Measured properties

Pb2GeSe4 (incongruent) | measured | melting point 590 °C
Al2O3 (ruby, Cr-doped (ruby)) | measured | melting point 2040 °C
Cs2ZnSi3S8 (triclinic) | measured | melting point 521 °C
P4O10 (R3c, trigonal, metastable modification) | measured | melting point 422 °C